Band-gap energy
- InMo₆Se₈: 0 eV
- Zn₂In₂O₅: 2.9 eV